[measured] SrCl2 (Fm-3m, fluorite, isotropic Hill average from single-crystal constants, 298 K): longitudinal speed of sound = 4.3 km/s
[measured] SnO2 (P42/mnm, polycrystal, rutile): longitudinal speed of sound = 6.9 km/s
[measured] KCl (along [110], 298 K): longitudinal speed of sound = 3.9 km/s
[measured] RbI (Fm-3m, polycrystal, NaCl structure, derived from elastic constants and density, VRH average): longitudinal speed of sound = 2.2 km/s
[measured] CdTiO3 (polycrystal, perovskite structure, bulk density 6.11 g/cm3): longitudinal speed of sound = 7.4 km/s
[measured] Zr (polycrystal, 293 K): longitudinal speed of sound = 4.7 km/s
[measured] Zn (polycrystal, textured drawn bar, radial direction (mixed a and c axes)): longitudinal speed of sound = 3.5 km/s
[measured] ZnS (cubic, along [110], 300 K): longitudinal speed of sound = 5.5 km/s